Al6Si2O13 (298 K) | lab-measured | formation enthalpy -6819.2 kJ/mol
CsClO3 (298 K) | lab-measured | formation enthalpy -386 kJ/mol
Na2O2 | lab-measured | formation enthalpy -521 kJ/mol
UN (recommended weighted average, 298 K) | lab-measured | formation enthalpy -290 kJ/mol
Fe(H2PO4)3(H2O) (298 K) | lab-measured | formation enthalpy -4162.7 kJ/mol
NaCl (standard enthalpy) | lab-measured | formation enthalpy -411 kJ/mol
Ag2S (α, 298.15 K) | lab-measured | formation enthalpy -32.6 kJ/mol
NbBr5 (298 K) | lab-measured | formation enthalpy -556.4 kJ/mol